Reported measurements

| compound | saturation magnetisation [T], experimental |
|---|---|
| BaFe12O19 (film, hexaferrite, 50 nm epitaxial film on Al2O3(0001), annealed at 1000 °C) | 0.43 |
| Ni (4 K) | 0.656 |
| Ni0.3Zn0.7Fe2O4 (ceramic) | 0.4 |
| Fe (0 K) | 2.199 |
| Co65Cr20Pt15 | 0.415 |
| MnAs (approximate, 298 K) | 0.84 |
| Fe0.3Co0.7 (Im-3m, bcc) | 2.275 |
| Fe4N (γ') | 1.8 |
| MnAs (293 K) | 0.84 |
| SrAl0.4Fe11.6O19 (P63/mmc, ceramic, M-type hexagonal ferrite) | 0.329 |
| CrTe (298 K) | 0.31 |
| Ba3Co2Fe24O41 (Z-type hexagonal ferrite, 293 K) | 0.336 |
| Ni (99% Ni) | 0.61 |
| Ni (rounded value) | 0.628 |
| Sr2FeMoO6 (P4/mmm, double perovskite, low-temperature value, reduced by Fe/Mo antisite defects, 0 K) | 0.35 |
| Fe2O3 (powder, γ, spinel) | 0.427 |